{"formula": "YBa2Cu3O6.1 (tetragonal)", "source": "experimental", "magnetic order": "antiferromagnetic"}
{"formula": "In0.998Cr0.002N (film, wurtzite)", "source": "experimental", "magnetic order": "ferromagnetic"}
{"formula": "EuOs4P12 (Im-3, filled skutterudite)", "source": "experimental", "magnetic order": "ferromagnetic"}
{"formula": "HoNi2B2C (I4/mmm)", "source": "experimental", "magnetic order": "antiferromagnetic"}
{"formula": "Co21Ge2B6 (Fm-3m, Cr23C6 type)", "source": "experimental", "magnetic order": "ferromagnetic"}
{"formula": "HoFeO3 (Pnma, orthorhombic perovskite, Fe sublattice, canted with weak ferromagnetism)", "source": "experimental", "magnetic order": "antiferromagnetic"}
{"formula": "Rb2CrCl3Br", "source": "experimental", "magnetic order": "ferromagnetic"}
{"formula": "Tb(OH)3", "source": "experimental", "magnetic order": "ferromagnetic"}
{"formula": "Pr1.90Ca0.10CuO4 (I4/mmm, T', as-grown)", "source": "experimental", "magnetic order": "antiferromagnetic"}
{"formula": "Cu50Mn25Al17Ga8 (Fm-3m, polycrystal, Cu2MnAl type Heusler, ribbon)", "source": "experimental", "magnetic order": "ferromagnetic"}
{"formula": "BiFeO3 (R3c, canted, weak net moment)", "source": "experimental", "magnetic order": "antiferromagnetic"}
{"formula": "Tl2Mn2O7 (pyrochlore)", "source": "experimental", "magnetic order": "ferromagnetic"}
{"formula": "Eu8Ga16Ge30 (type-I clathrate)", "source": "experimental", "magnetic order": "ferromagnetic"}
{"formula": "Pr1.2Sr1.8Mn2O7 (I4/mmm, powder)", "source": "experimental", "magnetic order": "ferromagnetic"}
{"formula": "FeOOH (δ, feroxyhyte)", "source": "experimental", "magnetic order": "ferrimagnetic"}
{"formula": "Li2Mn2(MoO4)3 (weak remanent magnetisation below ordering temperature)", "source": "experimental", "magnetic order": "antiferromagnetic"}